Measured properties

Cu (adiabatic, 298 K) was studied experimentally, and its elastic constant C11 equals 168 GPa.
Cu (fcc, listed beside 0 K calculations) was studied experimentally, and its elastic constant C11 equals 170 GPa.
Fe (bcc, 250 K) was studied experimentally, and its elastic constant C11 equals 237 GPa.
EuF2 (Fm-3m, fluorite, 300 K) was studied experimentally, and its elastic constant C11 equals 107.4 GPa.
As measured, ThO2 (cubic, 298 K) is found to have an elastic constant C11 of 367 GPa.
Ti0.47V0.53 (Im-3m, bcc, 300 K) was studied experimentally, and its elastic constant C11 equals 177.3 GPa.
GaSb (cubic) was studied experimentally, and its elastic constant C11 equals 88.3 GPa.
Bi12GeO20 (point group 23) was studied experimentally, and its elastic constant C11 equals 128 GPa.
As measured, Th (Fm-3m, α, fcc, 160 K) is found to have an elastic constant C11 of 79.08 GPa.
TaC (Fm-3m, B1) was studied experimentally, and its elastic constant C11 equals 595 GPa.
Sc was studied experimentally, and its elastic constant C11 equals 95 GPa.
Pb0.988(Ti0.48Zr0.52)0.976Nb0.024O3 (ceramic, poled ceramic, constant field) was studied experimentally, and its elastic constant C11 equals 121 GPa.
As measured, Al2O3 (R-3c, corundum, 600 K) is found to have an elastic constant C11 of 486 GPa.
As measured, Cu (77 K) is found to have an elastic constant C11 of 175.86 GPa.
As measured, MgSiO3 (perovskite (orthorhombic), 298 K) is found to have an elastic constant C11 of 515 GPa.
As measured, Co (P63/mmc, hcp, 373 K) is found to have an elastic constant C11 of 301.5 GPa.
As measured, Ag0.98Cd0.02 is found to have an elastic constant C11 of 121.6 GPa.
As measured, Zn (P63/mmc, hcp, 298 K) is found to have an elastic constant C11 of 161 GPa.
As measured, KCl (Fm-3m, NaCl structure, at very low temperature) is found to have an elastic constant C11 of 48.3 GPa.
Zr (P63/mmc, α, 73 K) was studied experimentally, and its elastic constant C11 equals 154.2 GPa.
As measured, Fe2SiO4 (fayalite (olivine), 298 K) is found to have an elastic constant C11 of 266 GPa.
As measured, Si (fitted to measured unstressed surface wave velocities) is found to have an elastic constant C11 of 164 GPa.
Pb was studied experimentally, and its elastic constant C11 equals 54 GPa.
As measured, InP (298 K) is found to have an elastic constant C11 of 102.2 GPa.
As measured, Pd (Fm-3m, fcc) is found to have an elastic constant C11 of 234.1 GPa.
As measured, CuZn (bcc, ordered) is found to have an elastic constant C11 of 129.1 GPa.
As measured, Si (598 K) is found to have an elastic constant C11 of 161.5 GPa.
As measured, ZnAl2O4 (Fd-3m, spinel, 298 K) is found to have an elastic constant C11 of 295 GPa.
V (Im-3m, bcc, adiabatic, 300 K) was studied experimentally, and its elastic constant C11 equals 230.98 GPa.
As measured, Ag0.9866Cd0.0134 (298 K) is found to have an elastic constant C11 of 122.8 GPa.
As measured, La3Ga5SiO14 (langasite) is found to have an elastic constant C11 of 189.1 GPa.
MoSi2 (I4/mmm, C11b, 0 K values, 0 K) was studied experimentally, and its elastic constant C11 equals 410 GPa.